Measured properties

## FeRh (ordered, ferromagnetic phase, approximate, for Rh)
Experimental results
ordered moment: 0.7 μB

## HoCu2Ge2 (low temperature, for Ho)
Experimental results
ordered moment: 6.5 μB